According to lab measurements, Nb5Sb4 (I4/m, Ti5Te4 type) has a unit cell of a = 10.314 Å, c = 3.557 Å. In the laboratory, LiFe0.90Mn0.10SO4F (monoclinic) shows a unit cell of a = 13.052 Å, b = 6.396 Å, c = 9.855 Å. In the laboratory, Cu0.65Pb0.78Bi11.5S14.93Se3.07 (pekoite) shows a unit cell of a = 11.472 Å, c = 4.016 Å. According to lab measurements, Pb7.5W8O32 (P-4, Pb-deficient lead tungstate, cation-vacancy superstructure) has a unit cell of a = 7.719 Å, c = 12.018 Å. In the laboratory, Ni10P3Sn5 (Ni10P3Sn5 type, triclinic, annealed at 700 °C, in Ni-P-Sn multiphase sample) shows a unit cell of a = 6.47 Å. In the laboratory, Eu0.5Sr0.5Ta4O11 (tetragonal) shows a unit cell of a = 52.7 Å, c = 7.77 Å. According to lab measurements, Pd2Si (P-62m, Fe2P type (C22), Pd-rich limit) has a unit cell of a = 6.497 Å. According to lab measurements, PrPO4 (monoclinic) has a unit cell of a = 6.764 Å, b = 6.954 Å, c = 6.413 Å. In the laboratory, Ga3Pt5 (Ga3Pt5 type (oC16)) shows a unit cell of a = 8.031 Å, b = 7.44 Å, c = 3.948 Å. In the laboratory, CsCdTbTe3 (orthorhombic) shows a unit cell of a = 4.496 Å, b = 16.779 Å, c = 11.78 Å. In the laboratory, TiAl (P4/mmm, γ, face-centred tetragonal cell, 4 atoms) shows a unit cell of a = 3.997 Å, c = 4.081 Å. According to lab measurements, Si (Fd-3m, powder, nanocrystalline phase in 20 h ball-milled composite) has a unit cell of a = 5.433 Å. According to lab measurements, MnPb8(Si2O7)3 (R-3c, barysilite) has a unit cell of a = 9.82 Å, c = 38.3 Å. In the laboratory, Ba2CoAlF9 (orthorhombic Ba2ZnAlF9 type) shows a unit cell of a = 17.678 Å, b = 5.591 Å, c = 7.382 Å. In the laboratory, KNaSO4 (P-3m1) shows a unit cell of a = 5.64 Å. In the laboratory, RbTa3O8 (9-L hexagonal) shows a unit cell of a = 7.508 Å, c = 36.41 Å.